Experimental results

formula	reflectance (experimental) [%]
CaWO4 (at 20000 nm, scheelite, polished surface)	7
CoAsS (at 546 nm, cobaltite, in air, polished section, R' value of weakly anisotropic mineral)	50.6
Fe2TiO4 (at 546 nm, ulvöspinel, 298 K)	15.5
Co0.5Fe0.5AsS (at 546 nm, glaucodot, R1 orientation, in air)	50.2
KBr (at 83000 nm, residual-ray band)	82.8
MnO(OH) (at 540 nm, manganite, maximum)	22
AgFe2S3 (Cmce, at 580 nm, sternbergite, R1, lower reflectance of anisotropic section)	33.4
Ag (film, at 9000 nm, chemically deposited)	98.7